Experimental results

| formula | density [g/cm³], measured |
|---|---|
| Li3BN2 (α, tetragonal, calculated from X-ray cell) | 1.747 |
| Lu(IO3)3 (calculated X-ray density) | 6.12 |
| BN (hexagonal, specific gravity) | 2.255 |
| CoCO3 (spherocobaltite) | 4.1 |
| NbN0.751 (tetragonal, 42.9 at.% N, nitrided powder, 300 K) | 8.32 |
| KNO3 (given as specific gravity) | 2.109 |
| Se (amorphous, black amorphous) | 4.3 |
| MgBr2 (P-3m1, CdI2 type) | 3.72 |
| AlO(OH) (Pnma, diaspore, natural crystal, Turkey) | 3.39 |
| Be3Al2Si6O18 (beryl, from specific gravity) | 2.6 |
| Eu3Al2As4 (monoclinic, from X-ray cell, 200 K) | 5.718 |
| GeI4 (cubic, specific gravity relative to water at 26 C, 299 K) | 4.3215 |